compound & method & ionisation energy [eV] \\
\hline
ZnSe (approximate) & experiment & 6.7 \\
EuSe (Fm-3m, cubic) & experiment & 4.5 \\
C (Fd-3m, diamond, photoelectric threshold, 298 K) & experiment & 6.02 \\
KI & experiment & 7.3 \\
SnO2 (film, 5% Mg-doped, spin-coated) & experiment & 8.45 \\
CdS (P63mc, film, (0001) face, wurtzite, textured film on WSe2, S-terminated polar face) & experiment & 7 \\
Rb2Te & experiment & 3.7 \\